composition	density (lab-measured) [g/cm³]
W2B5 (P63/mmc)	12.783
CsGdGeS4 (orthorhombic, calculated from X-ray cell)	4.235
BaF2 (Fm-3m, fluorite, theoretical (X-ray) density)	4.88
Ca5(PO4)3F (Yb-doped)	3.19
HgS (cinnabar, from specific gravity)	8.08
Ce (electrolytic, 298 K)	6.79
CuFeS2 (I-42d, chalcopyrite)	4.3
CaCO3 (specific gravity 60/60 F, 289 K)	2.711
KAg(CN)2	2.364
Pd (wrought metal)	12.02
Ni3S4 (polydymite, cubic)	4.7
GeSe (Pnma, orthorhombic)	5.52
Cu (whisker)	8.89
Cu3BiS3 (P212121, wittichenite, calculated from X-ray cell)	6.19
HgS (alpha, 298 K)	8.1
Na2AlSi3O8(OH) (P-1, ussingite, calculated from X-ray cell)	2.51